Measurements on Al (at 589 nm, largest of several measurements, 300 K) yield a reflectance of 91 %. Measurements on Ag3AuTe2 (I4132, at 580 nm, petzite) yield a reflectance of 37.6 %. Measurements on Ta (at 4000 nm, approximate) yield a reflectance of 93 %. Measurements on Ni (at 207 nm, electrolytically etched, 298 K) yield a reflectance of 40.4 %. Measurements on Co2CuS4 (carrollite, approximate, visible light) yield a reflectance of 43 %. By experiment, one obtains for Te (polycrystal, at 589 nm, native tellurium, polished section, in air) a reflectance of 62.48 %. By experiment, one obtains for Cr (at 200 nm) a reflectance of 36 %. Measurements on Ti (at 600 nm, 25 deg incidence, bright metal surface, 298 K) yield a reflectance of 52 %. By experiment, one obtains for Cu (at 2000 nm, polished surface, near-normal incidence) a reflectance of 95.5 %. By experiment, one obtains for Pb6Sn2FeSb2S14 (at 589 nm, potosiite, R1, minimum of bireflectance) a reflectance of 34.4 %. Measurements on TiO2 (P42/mnm, at 700 nm, rutile, maximum) yield a reflectance of 22 %. By experiment, one obtains for AuAgTe4 (P2/c, at 580 nm, sylvanite, R1, lower-reflectance polarisation, polished section) a reflectance of 51 %. Measurements on Si (at 1000 nm, wavelength approximate) yield a reflectance of 31.5 %. Measurements on Cu (at 9000 nm, polished surface) yield a reflectance of 98 %. Measurements on MoS2 (at 546 nm, molybdenite, in the basal plane) yield a reflectance of 38.6 %. By experiment, one obtains for Al (at 488 nm) a reflectance of 92 %.